## SiO2 (low tridymite, 298 K)
Experimental results
linear thermal expansion coefficient: 21 10⁻⁶/K